{"formula": "Dy3Al5O12 (Ia-3d, garnet, for Dy)", "source": "experimental", "ordered moment [μB]": 9.5}
{"formula": "NdBa2Cu3O6.1 (Cu2 site, for Cu, in the basal plane)", "source": "experimental", "ordered moment [μB]": 0.81}
{"formula": "MnV2O4 (tetragonal spinel, for V)", "source": "experimental", "ordered moment [μB]": 1.2}
{"formula": "MnPt3 (Pt site, incompletely ordered alloy, for Pt)", "source": "experimental", "ordered moment [μB]": 0.14}
{"formula": "Pr2Fe14B (P42/mnm, 4c site, for Fe, 77 K)", "source": "experimental", "ordered moment [μB]": 1.7}
{"formula": "Ni3.035Al0.965 (Pm-3m, Cu3Au type, average Ni moment, in 10 kOe field, for Ni, 4.2 K)", "source": "experimental", "ordered moment [μB]": 0.125}
{"formula": "YBa2Cu3O6 (in-plane Cu site, for Cu)", "source": "experimental", "ordered moment [μB]": 0.66}
{"formula": "Fe0.399Ni0.601 (fcc, for Ni)", "source": "experimental", "ordered moment [μB]": 0.66}